LaCu6 is a metal (E_g = 0 eV).

For Cu0.75Ni0.25, the band gap is zero.